Experimental results

formula	Knoop hardness (experimental) [GPa]
TiB2	33.3
C (Fd-3m, (110) face, diamond, type I, 1 kg load, along [110], 298 K)	86
VC0.84 (Fm-3m, NaCl structure, minimum over indenter orientations and crystal faces)	20.7
SiC (ceramic, 2.5 wt% AlN additive, hot pressed 2100 C, mixed polytypes)	19.8
BN (cubic, load 20 N)	42
SiC (ceramic, 100 g load, mixed 4H/6H, powder with 0.6 wt% O)	28.38
W2B5 (hexagonal)	24.5
Si3N4 (ceramic, cutting-tool ceramic)	13